Reported measurements

Task: give the experimental result for Y3Fe5O12 (Ia-3d, garnet, d site, against Fe57 in stainless steel source, for Fe, 85 K).
Answer: isomer shift 0.4 mm/s

Task: give the experimental result for Ru(NH3)6Cl2 (relative to Ru metal, for Ru, 4.2 K).
Answer: isomer shift -0.72 mm/s

Task: give the experimental result for PbTe (against 125I/Cu, for Te, 78 K).
Answer: isomer shift -0.15 mm/s

Q: What isomer shift has been measured for Fe1.56Al0.44(SO4)3 (powder, mikasaite, relative to alpha-Fe; natural mineral, for Fe, 77 K)?
A: 0.56 mm/s.

Task: give the experimental result for Fe0.702Al0.298 (DO3, mean, relative to alpha-Fe, ordered alloy, for Fe).
Answer: isomer shift 0.13 mm/s

Q: What isomer shift has been measured for Bi0.5La0.5FeO3 (powder, relative to sodium nitroprusside, for Fe, 298 K)?
A: 0.6 mm/s.

Task: give the experimental result for Mg0.914Fe0.076Al1.999O4 (Fd-3m, spinel, vs room-temperature alpha-iron; Fe2+, smaller-splitting doublet; quenched from 1000 C, for Fe, 80 K).
Answer: isomer shift 1.1 mm/s

Q: What isomer shift has been measured for Mg0.676Fe0.521Al1.773Ti0.018O4 (Fd-3m, spinel, vs room-temperature alpha-iron; Fe3+, larger-area doublet, for Fe, 150 K)?
A: 0.44 mm/s.

Task: give the experimental result for Dy2Fe23B3 (relative to alpha-Fe, 24d site, sample listed as amorphous, for Fe, 298 K).
Answer: isomer shift 0.094 mm/s

Task: give the experimental result for Na2SnF6 (relative to SnO2, for Sn).
Answer: isomer shift -0.48 mm/s

Task: give the experimental result for KSn2F5 (against alpha-Sn, for Sn, 80 K).
Answer: isomer shift 1.2 mm/s

Task: give the experimental result for SnI2 (relative to SnO2, for Sn).
Answer: isomer shift 3.9 mm/s

Q: What isomer shift has been measured for Fe2Mo6S8 (relative to Fe metal, for Fe, 300 K)?
A: 0.77 mm/s.

Q: What isomer shift has been measured for SnO2 (relative to alpha-Sn, for Sn, 298 K)?
A: -2.1 mm/s.

Q: What isomer shift has been measured for HoFe4B4 (R1+eFe4B4 tetragonal (eta phase), relative to iron at room temperature; approximate formula, slight rare-earth excess, for Fe, 300 K)?
A: 0.037 mm/s.

Q: What isomer shift has been measured for SbBr3 (relative to 121Sb in SnO2, for Sb, 77 K)?
A: -14 mm/s.

Task: give the experimental result for SnCl4 (relative to grey Sn, for Sn).
Answer: isomer shift -1.3 mm/s

Task: give the experimental result for FeTiO3 (relative to alpha-Fe, for Fe).
Answer: isomer shift 1.1 mm/s

Task: give the experimental result for FeAsS (arsenopyrite, relative to metallic iron, for Fe, 298 K).
Answer: isomer shift 0.27 mm/s

Q: What isomer shift has been measured for Dy1.13Fe4B4 (relative to 160Gd0.5 162Dy0.5F3 source, for Dy, 4.2 K)?
A: 1.9 mm/s.

Task: give the experimental result for Rb2SnCl6 (relative to SnO2, for Sn).
Answer: isomer shift 0.43 mm/s

Task: give the experimental result for I2Cl6 (129I, relative to ZnTe, for I, 77 K).
Answer: isomer shift 3.5 mm/s

Q: What isomer shift has been measured for Cs4Sb2Cl12 (Sb(III) site, relative to BaSnO3, for Sb, 77 K)?
A: -19 mm/s.

Task: give the experimental result for EuF2 (against Eu3+ in samarium oxide, Eu-151 21.6 keV, for Eu).
Answer: isomer shift -14 mm/s

Task: give the experimental result for Pt (dilute 197Au impurity in the host lattice, against metallic gold, for Au).
Answer: isomer shift 1.2 mm/s

Q: What isomer shift has been measured for Mg0.44Fe0.20Ca0.36SiO3 (augite, against metallic iron, Fe2+ at M2 site, heated at 675 C, for Fe, 77 K)?
A: 1.3 mm/s.

Task: give the experimental result for Ni21Sn2B6 (relative to BaSnO3 source, source also cooled, for Sn, 80 K).
Answer: isomer shift 1.5 mm/s

Task: give the experimental result for Y (dilute Au impurity in host (197Pt-doped), relative to Au metal, for Au, 4.2 K).
Answer: isomer shift 7.6 mm/s

Task: give the experimental result for GdF3 (relative to 155Eu/154SmPd3 source at 12 K, for Gd, 12 K).
Answer: isomer shift 0.67 mm/s

Task: give the experimental result for NaI (129I, relative to ZnTe, for I, 80 K).
Answer: isomer shift -0.46 mm/s

Task: give the experimental result for CaLaBaCu2.88Fe0.12O7 (P4/mmm, relative to metallic Fe at RT; doublet E, Fe clusters in Cu(1) sites, for Fe, 298 K).
Answer: isomer shift -0.032 mm/s

Task: give the experimental result for K2NiF4 (61Ni, relative to 15% Cr/Ni alloy, for Ni, 80 K).
Answer: isomer shift 0.13 mm/s